Reported measurements

Zn (hexagonal, adiabatic, 295 K) by measurement -> elastic constant C12 36.4 GPa
Cd (hexagonal, isothermal, 293 K) by measurement -> elastic constant C12 39.8 GPa
Mg (hexagonal, adiabatic, 298 K) by measurement -> elastic constant C12 25 GPa
Ge (cubic, 298 K) by measurement -> elastic constant C12 48.3 GPa
Zn (hexagonal, 670 K) by measurement -> elastic constant C12 40.8 GPa
Nb3Sn (24.5 at.% Sn, ultrasonic, 300 K) by measurement -> elastic constant C12 112.4 GPa
CaWO4 (I41/a, scheelite, 298 K) by measurement -> elastic constant C12 61 GPa
KCl (cubic, 298 K) by measurement -> elastic constant C12 6.9 GPa
InSb (F-43m, sphalerite, extrapolated to 0 K, 0 K) by measurement -> elastic constant C12 37.88 GPa
KBr (Fm-3m, NaCl type, adiabatic, 298 K) by measurement -> elastic constant C12 5.8 GPa
Cr (Im-3m, bcc, 298 K) by measurement -> elastic constant C12 67.8 GPa
Ni (cubic, 298 K) by measurement -> elastic constant C12 147 GPa